Experimental results

Q: What heat capacity has been measured for Ca (mean over 0-100 C, 273 to 373 K)?
A: 25 J/(mol K).

Task: give the experimental result for V2O3 (298 K).
Answer: heat capacity 103 J/(mol K)